| composition | formation enthalpy [kcal/mol], measured |
|---|---|
| NiSeO3(H2O)2 (amorphous, 298 K) | -267.92 |
| V2O5 (298 K) | -373 |